When Th (Fm-3m, fcc) is measured, the Young's modulus is 73.4 GPa.